Researchers measured BeS (ZnS type) and found that its unit cell is a = 4.87 Å.
Researchers measured PuCoGa5 (P4/mmm, HoCoGa5 type) and found that its unit cell is a = 4.235 Å, c = 6.793 Å.
When ZrV2 (Fd-3m, MgCu2 type) is measured, the unit cell is a = 7.416 Å.
Researchers measured S (α) and found that its unit cell is a = 10.48 Å, b = 12.92 Å, c = 24.55 Å.
When Rb2O (Fm-3m, anti-fluorite, 298 K) is measured, the unit cell is a = 6.755 Å.
Researchers measured ZrBr3 (powder, hexagonal) and found that its unit cell is a = 6.75 Å, c = 6.31 Å.
Researchers measured Li19.2W3Nb14O44 (powder, tetragonal cell) and found that its unit cell is a = 21.094 Å, c = 3.83 Å.
When TmGaZn4O7 (P63/mmc, (1,4)-type) is measured, the unit cell is a = 3.331 Å, c = 32.38 Å.
When LiCoPO4 (Pn2_1a, hydrothermally synthesised) is measured, the unit cell is a = 10.023 Å, b = 6.724 Å, c = 4.963 Å.
When KGaSnSe4 (α, tetragonal) is measured, the unit cell is a = 8.186 Å, c = 6.403 Å.
When Na7.33Ag0.67Ge4Se10 (monoclinic) is measured, the unit cell is a = 8.104 Å, b = 20.163 Å, c = 13.998 Å.
When Ge2Sb2Te5 (Fm-3m, fcc NaCl type) is measured, the unit cell is a = 6.01 Å.